For YMn2O5, $E_g$ = 1.21 eV. What is the bandgap of Mn3Ge? It has none, as it is a metal. The bandgap of MnO2 (β) is 0.26 eV. The bandgap in MnP4 (C2/c) amounts to 0.28 eV.